Measured properties

As measured, Cu (conductivity, commercial copper, 298 K) is found to have a resistivity of 1.7 μΩ cm.
As measured, Dy (at normal temperature, along a) is found to have a resistivity of 98.2 μΩ cm.
As measured, Ce (300 K) is found to have a resistivity of 87 μΩ cm.
As measured, Y (P63/mmc, α, hcp, along c, 298 K) is found to have a resistivity of 35.5 μΩ cm.
As measured, Yb (300 K) is found to have a resistivity of 33 μΩ cm.
Mo (293 K) was studied experimentally, and its resistivity equals 5.09 μΩ cm.
Mg (P63/mmc, hcp, 293 K) was studied experimentally, and its resistivity equals 4.47 μΩ cm.
As measured, Nb (ideal, residual resistivity subtracted, 250 K) is found to have a resistivity of 12.3 μΩ cm.
As measured, W20O58 (P2/m, β-tungsten oxide (WO2.9), monoclinic) is found to have a resistivity of 5000 μΩ cm.
Ag (173 K) was studied experimentally, and its resistivity equals 0.916 μΩ cm.
Fe0.651Ni0.349 (36 wt% Ni, approximate composition) was studied experimentally, and its resistivity equals 75 μΩ cm.
TaC0.45 (β (hexagonal Ta2C)) was studied experimentally, and its resistivity equals 136 μΩ cm.